Values from experiment

Experiment gives LiNbO3 (at 1064 nm, doped with 5 mol% MgO, Li/Nb = 0.946 (congruent melt), in the basal plane) a refractive index of 2.2.

Experiments find that GaAs (at THz frequencies) has a refractive index of 3.6.

Experiment gives AlN (P63mc, wurtzite, far infrared, below TO phonon (static), 298 K) a refractive index of 2.9.

Experiments find that KCl (film, visible) has a refractive index of 1.5.

Experiments find that ZnO (at 633 nm, in the basal plane) has a refractive index of 2.

Experiment gives TeO2 (at 532.1 nm, paratellurite, in the basal plane, 298 K) a refractive index of 2.3.

Experiment gives Al2O3 (R-3c, ruby, Cr3+-doped laser crystal, along c) a refractive index of 1.8.

Experiments find that NaCa2Mg5Si7AlO22(OH)2 (at 589 nm, edenite, least principal value) has a refractive index of 1.6.

Experiments find that Na4Mg9Al4Cl12(OH)22 (at 589 nm, koenenite, in the basal plane) has a refractive index of 1.5.

Experiments find that S (at 589.3 nm, least principal value, 298 K) has a refractive index of 2.

Experiments find that Mg3Si2O5(OH)4 (at 589 nm, antigorite, single listed index) has a refractive index of 1.6.

Experiments find that KClO4 (at 589 nm, least principal value, 298 K) has a refractive index of 1.5.